Q: What heat of fusion has been measured for AsF5?
A: 2.7 kcal/mol.

Task: give the experimental result for K2B8O13.
Answer: heat of fusion 29.9 kcal/mol

Task: give the experimental result for NaClO3.
Answer: heat of fusion 5.15 kcal/mol

Q: What heat of fusion has been measured for Mg (hexagonal)?
A: 2.14 kcal/mol.

Q: What heat of fusion has been measured for Ge (pure germanium)?
A: 8.1 kcal/mol.

Task: give the experimental result for Mg2Si.
Answer: heat of fusion 20.4 kcal/mol

Q: What heat of fusion has been measured for CO2 (solid)?
A: 1.99 kcal/mol.

Q: What heat of fusion has been measured for K2SiO3?
A: 11.5 kcal/mol.

Q: What heat of fusion has been measured for GeS?
A: 5.6 kcal/mol.

Q: What heat of fusion has been measured for Na2Ti3O7?
A: 37.1 kcal/mol.

Task: give the experimental result for SO3 (form melting at 30.5 C).
Answer: heat of fusion 3.21 kcal/mol

Q: What heat of fusion has been measured for Ba (β)?
A: 1.83 kcal/mol.

Task: give the experimental result for Xe (solid).
Answer: heat of fusion 0.49 kcal/mol

Q: What heat of fusion has been measured for CdSe?
A: 10.5 kcal/mol.

Task: give the experimental result for Hg (solid).
Answer: heat of fusion 0.58 kcal/mol

Task: give the experimental result for Zn.
Answer: heat of fusion 1.6 kcal/mol